{"formula": "CrI3 (298 K)", "source": "measured", "standard entropy [J/(mol K)]": 200}
{"formula": "Sr(IO3)2 (298 K)", "source": "measured", "standard entropy [J/(mol K)]": 234}
{"formula": "NiSeO3(H2O)2 (crystalline, derived from solubility product and formation enthalpy, uncertainty 22.3, 298.15 K)", "source": "measured", "standard entropy [J/(mol K)]": 196.3}
{"formula": "SeCl4 (monoclinic)", "source": "measured", "standard entropy [J/(mol K)]": 184}